Reported measurements

Researchers measured BaCdCl4(H2O)4 (at 589 nm, least principal value) and found that its refractive index is 1.61.

When CaF2 (polycrystal, at 500 nm) is measured, the refractive index is 1.4359.

Researchers measured Lu2O3 (Ia-3, at 589 nm, C) and found that its refractive index is 1.927.

Researchers measured Gd2O2S (doped) and found that its refractive index is 2.2.

When Mg(OH)2 (at 589 nm, brucite, mean of principal indices) is measured, the refractive index is 1.566.

Researchers measured Al2O3 (R-3c, at 579 nm, sapphire, in the basal plane, 298 K) and found that its refractive index is 1.769.

Researchers measured SiO2 (amorphous, film, CVD from SiCl2H2 + N2O at 900 C) and found that its refractive index is 1.46.

Researchers measured Si3N4 (at 589.3 nm, hexagonal) and found that its refractive index is 2.04.

When NaY(CO3)2(H2O)6 (at 589 nm, least principal value) is measured, the refractive index is 1.48.

When Mg6Fe2(CO3)(OH)16(H2O)4 (P63/mmc, at 589 nm, pyroaurite-2H, along c) is measured, the refractive index is 1.55.

Researchers measured LiNbO3 (at 1064.2 nm, doped with 5 mol% MgO, Li/Nb = 0.97, in the basal plane) and found that its refractive index is 2.2272.

When CaSO4 (at 589 nm, γ, along c) is measured, the refractive index is 1.548.

When KGd(WO4)2 (at 1070 nm, monoclinic, middle principal value) is measured, the refractive index is 2.014.

Researchers measured Ca3Al2(SiO4)3 (Ia-3d, at 589 nm, grossular (tsavolite), mean, natural gem, Cr/V-coloured) and found that its refractive index is 1.74.

When Mg2Al4Si5O18 (at 589 nm, cordierite, greatest principal value) is measured, the refractive index is 1.55.

Researchers measured La2(SO4)3(H2O)9 (at 589 nm, in the basal plane) and found that its refractive index is 1.5673.

When C (Fd-3m, at 589 nm, diamond, mean value) is measured, the refractive index is 2.418.

Researchers measured Fe9(PO4)4(OH)12 (at 589 nm, laubmannite, greatest principal value) and found that its refractive index is 1.892.

Researchers measured LiAlSiO4 (at 589 nm, middle principal value) and found that its refractive index is 1.578.

When BaSiO3(H2O)6 (at 589 nm, orthorhombic, least principal value) is measured, the refractive index is 1.542.

When MgF2 (film, nominal value) is measured, the refractive index is 1.38.

When ZnSe (at 15000 nm) is measured, the refractive index is 2.366.

Researchers measured KBr (at 1030 nm) and found that its refractive index is 1.544.

When ZnS (average, white pigment) is measured, the refractive index is 2.37.

When ZrO2 is measured, the refractive index is 2.13.

Researchers measured BaTiO3 (perovskite, ferroelectric, along c) and found that its refractive index is 2.36.

When LiInS2 (at 650 nm, along c) is measured, the refractive index is 2.2344.

When NaF (at 10600 nm) is measured, the refractive index is 1.2.

When KMn10Si12O30(OH)12 (at 589 nm, parsettensite, along c) is measured, the refractive index is 1.546.

Researchers measured ZrO2 (at 589 nm, baddeleyite, least principal value) and found that its refractive index is 2.14.

When SiC (at 589 nm, β) is measured, the refractive index is 2.65.

Researchers measured TiO2 (P42/mnm, at 266 nm, rutile, bulk, along c, 298 K) and found that its refractive index is 2.5.